It takes 4.27 eV to lift an electron across the band gap of Cd12Ge17B8O58. BaCdGeSe4 is a semiconductor whose band gap is 1.77 eV.